Reported measurements

compound, source, unit cell
"K0.8Co4Sb11Sn (Im-3, powder, filled skutterudite)", lab-measured, a = 9.076 Å
"Am2Zr2O7 (Fd-3m, pyrochlore)", lab-measured, a = 10.565 Å
MgI8(H2O)6, lab-measured, "a = 8.909 Å, b = 9.719 Å, c = 7.725 Å"
"Ca2SiO4 (γ, olivine type, Pnma setting)", lab-measured, a = 11.225 Å
Mg(NH3)6(ClO4)2 (K2PtCl6 type), lab-measured, a = 11.53 Å
Mo8O12(PO4)4(HPO4)2(H2O)13, lab-measured, "a = 10.466 Å, b = 12.341 Å, c = 8.228 Å"
Dy3U2Al15 (hexagonal), lab-measured, "a = 6.05 Å, c = 14.35 Å"
"TaGe2 (P6222, CrSi2 type)", lab-measured, "a = 4.958 Å, c = 6.751 Å"